Laboratory data

- NaHg2: melting point (measured) 353 °C
- HfO2: melting point (measured) 2789 °C
- AgBr: melting point (measured) 419 °C
- CoBr2 (hexagonal, in N2): melting point (measured) 678 °C
- Fe2Al4Si5O18 (high-temperature cordierite, incongruent): melting point (measured) 1210 °C
- KBr: melting point (measured) 741 °C
- NaNO2 (Imm2): melting point (measured) 284 °C
- Pt0.826Rh0.174: melting point (measured) 1850 °C
- MgSiO3 (clinoenstatite): melting point (measured) 1557 °C
- K3Li2Nb5O15 (tetragonal tungsten bronze, approximate): melting point (measured) 1000 °C
- MoO3 (molybdite): melting point (measured) 801 °C
- ZrS2: melting point (measured) 1549 °C